## SrF2 (300 K)
Experimental results
elastic constant C11: 124 GPa

## SiO2 (low-temperature quartz, constant electric field, 298 K)
Experimental results
elastic constant C11: 86 GPa

## SrF2 (adiabatic, 298 K)
Experimental results
elastic constant C11: 125 GPa

## Al2O3 (R-3c, α, 300 K)
Experimental results
elastic constant C11: 497 GPa

## ZrSiO4 (I41/amd, zircon, set iii of three)
Experimental results
elastic constant C11: 424 GPa

## Ni (Fm-3m, fcc, 298 K)
Experimental results
elastic constant C11: 250 GPa

## PrB6 (200 K)
Experimental results
elastic constant C11: 471 GPa

## CsF (Fm-3m, NaCl structure)
Experimental results
elastic constant C11: 44 GPa

## FeCr2O4 (chromite, 298 K)
Experimental results
elastic constant C11: 322 GPa

## InAs (F-43m, zincblende)
Experimental results
elastic constant C11: 84 GPa

## Fe (cubic)
Experimental results
elastic constant C11: 232 GPa

## CdTe (293 K)
Experimental results
elastic constant C11: 54 GPa